Reported measurements

| formula | thermal conductivity [W/(m K)], experimental |
|---|---|
| Bi (373 K) | 6.8 |